V2O5 (orthorhombic, 298 K) by measurement -> standard entropy 131 J/(mol K)
Ag (Fm-3m, fcc (A1), 298 K) by measurement -> standard entropy 42.71 J/(mol K)
B (crystalline, 298 K) by measurement -> standard entropy 5.86 J/(mol K)
Cr2Ta (298 K) by measurement -> standard entropy 88.1 J/(mol K)
As (grey, 298 K) by measurement -> standard entropy 35.2 J/(mol K)
BaO (298 K) by measurement -> standard entropy 70.338 J/(mol K)
Te (298 K) by measurement -> standard entropy 49.71 J/(mol K)
SiC (298 K) by measurement -> standard entropy 16.3 J/(mol K)
MoI2 (298 K) by measurement -> standard entropy 167 J/(mol K)
CoCO3 (298 K) by measurement -> standard entropy 87.9 J/(mol K)
AgNO3 (298 K) by measurement -> standard entropy 141 J/(mol K)
IBr by measurement -> standard entropy 138.1 J/(mol K)
KMnO4 (298.15 K) by measurement -> standard entropy 171.76 J/(mol K)
FeCl3 (298 K) by measurement -> standard entropy 142 J/(mol K)
Ru (298.15 K) by measurement -> standard entropy 28.535 J/(mol K)
WSe2 (from 1460-1600 K data, uncertainty 33, 298 K) by measurement -> standard entropy 103.2 J/(mol K)
OsO4 (monoclinic, 298 K) by measurement -> standard entropy 134 J/(mol K)
NaAlSi3O8 (low albite, complete Al,Si order, 298 K) by measurement -> standard entropy 207.3 J/(mol K)
Cd (P63/mmc, hcp, 298 K) by measurement -> standard entropy 51.8 J/(mol K)
MnCl2 (298 K) by measurement -> standard entropy 118 J/(mol K)
FeSi by measurement -> standard entropy 46.02 J/(mol K)
NbF5 (monoclinic, 298 K) by measurement -> standard entropy 157.3 J/(mol K)
Hf (298.15 K) by measurement -> standard entropy 43.56 J/(mol K)
Pb3O4 (minium, 298 K) by measurement -> standard entropy 211 J/(mol K)
Y (hcp, 298 K) by measurement -> standard entropy 44.4 J/(mol K)
Ag2S (β, 298.15 K) by measurement -> standard entropy 150.6 J/(mol K)
SrWO4 (298 K) by measurement -> standard entropy 138.07 J/(mol K)
K (Im-3m, A2 (bcc), 298 K) by measurement -> standard entropy 64.35 J/(mol K)
CsBr (298 K) by measurement -> standard entropy 113.1 J/(mol K)
Li2SO4 (monoclinic, 298 K) by measurement -> standard entropy 114 J/(mol K)
UOBr2 (298.15 K) by measurement -> standard entropy 157.57 J/(mol K)
UO2F2 (trigonal, 298 K) by measurement -> standard entropy 140 J/(mol K)